[lab-measured] BaSO4 (barite, given as specific gravity): density = 4.5 g/cm³
[lab-measured] MnCr2O4 (cubic, 293 K): density = 4.97 g/cm³
[lab-measured] Pu2C3 (theoretical density): density = 12.7 g/cm³
[lab-measured] Al4(PO4)3(OH)3(H2O)9 (vantasselite, orthorhombic): density = 2.3 g/cm³
[lab-measured] Te (hexagonal, 298 K): density = 6.245 g/cm³
[lab-measured] CaAl2Si2O8 (anorthite): density = 2.7 g/cm³
[lab-measured] Ca(Al0.5Ta0.5)O3 (perovskite-type): density = 5.779 g/cm³
[lab-measured] ZnO (hexagonal, 293 K): density = 5.7036 g/cm³